Experimental results

Researchers measured MnAu (tetragonally distorted CsCl type, ordered) and found that its magnetic order is antiferromagnetic.